Values from experiment

Researchers measured Tl1.64Ba2Ca1.87Cu3.11O10 (Tl-2223, oxygen excess of unstated delta) and found that its superconducting temperature is 125 K.
When Ce0.965La0.035CoIn5 is measured, the superconducting temperature is 1.7 K.
When NbS2 (highest measured value) is measured, the superconducting temperature is 6 K.
When Nb3Ge (Pm-3n, A15) is measured, the superconducting temperature is 23.9 K.
When Pr1.85Ce0.15CuO4 (midpoint (inflection of penetration depth), oxygen-deficient (O4-y), broad transition) is measured, the superconducting temperature is 19 K.
When YbMo6S8 (Chevrel phase) is measured, the superconducting temperature is 9.2 K.
Researchers measured NbSe2 (P63/mmc, 2H) and found that its superconducting temperature is 7.2 K.
When Nd1.85Ce0.15CuO4 (electron-doped, x approximately 0.15) is measured, the superconducting temperature is 24 K.